compound & method & Knoop hardness [GPa] \\
\hline
VB2 (hexagonal) & experiment & 27.5 \\
TiC (approximate, stoichiometric TiC, 298 K) & experiment & 24 \\
Al2O3 (ceramic, commercial cutting tool ceramic) & experiment & 15.6 \\
SiC & experiment & 24 \\
MgO (cubic) & experiment & 7.4 \\
HfN (cubic) & experiment & 15.7 \\
Mo ((001) face, bcc, along [100], 298 K) & experiment & 2.1 \\
Al6Si2O13 (ceramic, mullite, grain-growth annealed (M-80), load 0.98 N) & experiment & 12.2 \\
BN ((111) face, cubic) & experiment & 45 \\
VN (cubic) & experiment & 13.7 \\
NbC (cubic) & experiment & 22.6 \\
SiC (ceramic, 300 g load, mixed 4H/6H, powder with 0.6 wt% O) & experiment & 24.26 \\
SiO2 (amorphous) & experiment & 8 \\
SiC (P63mc, (0001) face, 6H) & experiment & 29 \\
Ni (film, electroplated underplate, 0.1 N load, metallographic section) & experiment & 5.5 \\
SiC (F-43m, zincblende) & experiment & 27 \\